Values from experiment

composition, source, volume thermal expansion coefficient [10⁻⁶/K]
"CaCO3 (R-3c, calcite, 900 K)", experimental, 39
PbTe (average from room temperature to melting point), experimental, 64
"NaF (Fm-3m, B1, 193 to 273 K)", experimental, 98
"ZnF2 (P42/mnm, rutile, 298 K)", experimental, 29
I2O5 (78 to 195 K), experimental, 80
"Mg5Al2Si3O10(OH)8 (clinochlore, 298 K)", experimental, 26
Li (solid at the melting point), experimental, 180
"MgSiO3 (enstatite, 300 K)", experimental, 30
"ZrW2O8 (cubic alpha, 298 K)", experimental, -27
Al2O3 (1500 K), experimental, 28
TlCl, experimental, 158
"MgSiO3 (enstatite, 298 K)", experimental, 28